Laboratory data

CdSe (P63mc, wurtzite, in the basal plane, 300 K) | experimental | linear thermal expansion coefficient 3.7 10⁻⁶/K
Ge25Se75 (amorphous, approximate value) | experimental | linear thermal expansion coefficient 22 10⁻⁶/K
Mo5Si3 (I4/mcm, D8m, along a, 300 K) | experimental | linear thermal expansion coefficient 5.2 10⁻⁶/K
AlN (ceramic, hot-pressed with Y2O3 sintering aid, 0% porosity) | experimental | linear thermal expansion coefficient 4.9 10⁻⁶/K
SrF2 (140 K) | experimental | linear thermal expansion coefficient 12.3 10⁻⁶/K
SiO2 (β1 tridymite, mean from room temperature, includes α-β1 transition, 298 to 390 K) | experimental | linear thermal expansion coefficient 25 10⁻⁶/K
LiAlSi4O10 (polycrystal, petalite, 293 to 873 K) | experimental | linear thermal expansion coefficient 0.12 10⁻⁶/K
CaFeSi2O6 (hedenbergite, along b, 297 to 1273 K) | experimental | linear thermal expansion coefficient 17.6 10⁻⁶/K
Er2(MoO4)3 (orthorhombic, along a, 298 to 1073 K) | experimental | linear thermal expansion coefficient -10.84 10⁻⁶/K
Be (along c, 800 K) | experimental | linear thermal expansion coefficient 15.7 10⁻⁶/K
CsI (Tl-doped) | experimental | linear thermal expansion coefficient 50 10⁻⁶/K
ThO2 (1200 K) | experimental | linear thermal expansion coefficient 10.24 10⁻⁶/K
Gd (298 K) | experimental | linear thermal expansion coefficient 9.4 10⁻⁶/K
FeCr2O4 (chromite, 293 to 1273 K) | experimental | linear thermal expansion coefficient 8 10⁻⁶/K
MgTiO3 (R-3, powder, geikielite, 25 C value of fit over 25-890 C, along a, 298 K) | experimental | linear thermal expansion coefficient 8.4 10⁻⁶/K
GaAs (800 K) | experimental | linear thermal expansion coefficient 7.1 10⁻⁶/K